Reported measurements

GeTe (polycrystal, 7.8e+20 carriers per cm³, rhombohedral, p-type, 298 K) was studied experimentally, and its Seebeck coefficient equals 34.09 μV/K.
Ge0.9Mn0.1Te (2.3e+21 carriers per cm³, p-type, nominal composition, 298 K) was studied experimentally, and its Seebeck coefficient equals 55.95 μV/K.
As measured, Ni (100 K) is found to have a Seebeck coefficient of -8.5 μV/K.
As measured, Ti5O (1000 K) is found to have a Seebeck coefficient of -10 μV/K.
Np (older Pb reference scale, 300 K) was studied experimentally, and its Seebeck coefficient equals -4 μV/K.
As measured, Nb0.962Zr0.038 (polycrystal, high-purity wire, annealed at 1000 C, 280 K) is found to have a Seebeck coefficient of -0.4 μV/K.
Nb (polycrystal, 1400 K) was studied experimentally, and its Seebeck coefficient equals 6 μV/K.
V (1000 K) was studied experimentally, and its Seebeck coefficient equals 4.6 μV/K.
Sb2Te3 (film, 1.3e+20 carriers per cm³, p-type, as-deposited nearly amorphous sputtered film, Te-rich (66 at% Te)) was studied experimentally, and its Seebeck coefficient equals 148.02 μV/K.
As measured, CoSbS (3.8e+18 carriers per cm³, 2 at% Bi added, n-type, 298 K) is found to have a Seebeck coefficient of -459 μV/K.
As measured, Pt (273 K) is found to have a Seebeck coefficient of -4.6 μV/K.
As measured, Ga0.5In0.5Sb (polycrystal, 1e+18 carriers per cm³, Te-doped, 300 K) is found to have a Seebeck coefficient of -116 μV/K.